[experimental] H2O (ice): density = 0.9174 g/cm³
[experimental] Mg2Si (300 K): density = 1.99 g/cm³
[experimental] Ag8GeS6 (α, orthorhombic, calculated from lattice parameters): density = 6.25 g/cm³
[experimental] SmSF (P4/nmm, tetragonal PbFCl type): density = 6.49 g/cm³
[experimental] PbCO3 (cerussite): density = 6.58 g/cm³
[experimental] NbC (cubic, theoretical density): density = 7.8 g/cm³
[experimental] FeAl2(PO4)2(OH)2(H2O)6 (vauxite, calculated from X-ray cell): density = 2.41 g/cm³
[experimental] PdS2 (high-pressure orthorhombic, elongated pyrite, quenched from 1450 C and 63 kbar): density = 5.17 g/cm³
[experimental] Pb0.98La0.02(Zr0.65Ti0.35)0.995O3 (ceramic, PLZT 2/65/35): density = 7.98 g/cm³
[experimental] CeSI (Pbca, α, 273 K): density = 5.35 g/cm³
[experimental] Pu (monoclinic, theoretical (X-ray) density, 298 K): density = 19.86 g/cm³
[experimental] KSm2(NH2)7 (Pnnm): density = 2.89 g/cm³
[experimental] Ca2B6O11(H2O)5 (P21/c, colemanite, 293 K): density = 2.423 g/cm³
[experimental] CaSO4 (α-anhydrite III): density = 2.58 g/cm³
[experimental] Ti41.5Zr2.5Hf5Cu37.5Ni7.5Si1Sn5 (amorphous, bulk metallic glass): density = 7 g/cm³
[experimental] HgI2: density = 6.3 g/cm³
[experimental] Na4CoO4 (triclinic, directly measured, not X-ray density): density = 2.87 g/cm³
[experimental] RbHSO4 (298 K): density = 2.89 g/cm³
[experimental] FePO4(H2O)3 (koninckite, natural, Al:Fe about 1:4.8): density = 2.3 g/cm³
[experimental] BN (c-BN, 298 K): density = 3.487 g/cm³
[experimental] Au (gold, printed as specific gravity): density = 19.297 g/cm³
[experimental] Rb4Pb(PSe4)2 (orthorhombic, calculated from X-ray cell): density = 4.39 g/cm³
[experimental] TiB2 (hexagonal): density = 4.495 g/cm³
[experimental] In2Te3 (913 K): density = 5.78 g/cm³